Experimental results

In the laboratory, NdOs4Sb12 (Im-3, filled skutterudite) shows a Curie-Weiss temperature of -43 K. In the laboratory, NdPt4Ge12 (Im-3, filled skutterudite) shows a Curie-Weiss temperature of -31 K. According to lab measurements, Au0.98Fe0.02 (quenched spin-glass alloy, Curie-Weiss fit just above T0) has a Curie-Weiss temperature of -1 K. In the laboratory, TbAg2In (Fm-3m, L2_1 (Heusler)) shows a Curie-Weiss temperature of -29 K. In the laboratory, Ru(NH3)6Cl3 shows a Curie-Weiss temperature of -0.036 K. In the laboratory, Mn2F5 shows a Curie-Weiss temperature of -45 K. According to lab measurements, Pr0.73Fe4Sb12 (skutterudite, Curie-Weiss behaviour above 50 K, approximate) has a Curie-Weiss temperature of 0.5 K. In the laboratory, NdGa2 (P6/mmm, AlB2 type) shows a Curie-Weiss temperature of 10 K.